{"formula": "As2S3 (amorphous, at 560 nm, glass)", "source": "experimental", "refractive index": 2.7}
{"formula": "CaSiO3 (P21/c, at 589 nm, wollastonite-2M (parawollastonite), middle principal value)", "source": "experimental", "refractive index": 1.6}
{"formula": "Ba2Al4(CO3)4(OH)8(H2O)3 (Pmma, at 589 nm, dresserite, greatest principal value)", "source": "experimental", "refractive index": 1.6}
{"formula": "SmOF (at 589 nm, tetragonal, middle principal value)", "source": "experimental", "refractive index": 1.8}
{"formula": "PbMoO4 (along c)", "source": "experimental", "refractive index": 2.3}
{"formula": "Al2O3 (at 579.066 nm, sapphire, in the basal plane, 297 K)", "source": "experimental", "refractive index": 1.8}
{"formula": "CaAl2Si2O8 (at 589 nm, anorthite (triclinic, ordered), mineral, under 10% albite, least principal value)", "source": "experimental", "refractive index": 1.6}
{"formula": "KHF2 (at 589 nm, in the basal plane)", "source": "experimental", "refractive index": 1.4}
{"formula": "KCaAl3Si3O12(H2O)5 (at 589 nm, willhendersonite, natural, from Mayen, middle principal value)", "source": "experimental", "refractive index": 1.5}
{"formula": "Ca0.52Na0.48Al1.52Si2.48O8 (at 589 nm, labradorite, triclinic, middle principal value)", "source": "experimental", "refractive index": 1.6}
{"formula": "Ca2Mg0.2Fe0.8Si2O7 (at 589 nm, melilite, along c)", "source": "experimental", "refractive index": 1.7}
{"formula": "K4MnCl6 (R-3c, at 589 nm, chlormanganokalite, in the basal plane)", "source": "experimental", "refractive index": 1.6}